For Eu3In2P4, the bandgap is around 0.5 eV. For K2EuGeSe5, $E_g$ = 1.84 eV.